Values from experiment

In the laboratory, GaAs (below the absorption edge) shows a refractive index of 3.6.
According to lab measurements, AsI3 (D0_5 type, along c) has a refractive index of 2.23.
According to lab measurements, Al2Si2O5(OH)4 (at 589 nm, kaolinite, middle principal value) has a refractive index of 1.559.
According to lab measurements, HfO2 (film, at 350 nm, e-beam evaporated) has a refractive index of 2.088.
According to lab measurements, MnF2 (at 589 nm, tetragonal, in the basal plane) has a refractive index of 1.472.
According to lab measurements, Ge (at 10000 nm, approximate; source says most values are at 10 um) has a refractive index of 4.
According to lab measurements, Co(NH3)6(Co(NH3)2(NO2)4)3 (middle principal value) has a refractive index of 1.748.
In the laboratory, Al2O3 (R-3c, sapphire, Ti-doped) shows a refractive index of 1.76.
According to lab measurements, H2O (at 405 nm, hexagonal ice, in the basal plane, 269.55 K) has a refractive index of 1.3185.
In the laboratory, LiAlSiO4 (at 589 nm, hexagonal scalenohedral, in the basal plane) shows a refractive index of 1.573.
In the laboratory, NaFe9(PO4)6(OH)10(H2O)5 (at 589 nm, kidwellite, greatest principal value) shows a refractive index of 1.805.
In the laboratory, Be3Al2Si6O18 (at 589 nm, beryl (emerald), natural emerald from Mozambique, with impurities, along c) shows a refractive index of 1.585.
In the laboratory, (NH4)5SO4(NO3)3 (at 589 nm, middle principal value) shows a refractive index of 1.54.
According to lab measurements, Sb (at 589 nm) has a refractive index of 2.571.
According to lab measurements, Bi2Te3 (at 8500 nm) has a refractive index of 10.
In the laboratory, ZnS (at 10600 nm) shows a refractive index of 2.15.
In the laboratory, MgSO4(H2O)4 (P21/c, at 589 nm, starkeyite, greatest principal value) shows a refractive index of 1.497.
According to lab measurements, CdTe (F-43m, at 1060 nm, zincblende) has a refractive index of 2.84.
According to lab measurements, C (at 11.3 nm) has a refractive index of 0.9792.
In the laboratory, NaCl (Fm-3m, at 589 nm, rock salt) shows a refractive index of 1.543.
In the laboratory, CaMg(PO4)F (C2/c, at 589 nm, isokite, greatest principal value) shows a refractive index of 1.615.
According to lab measurements, C (at 589 nm, 4-coordinated C) has a refractive index of 2.42.
According to lab measurements, Sb (at 650 nm, in the basal plane) has a refractive index of 2.0179.
According to lab measurements, SrClF (at 589 nm, in the basal plane) has a refractive index of 1.651.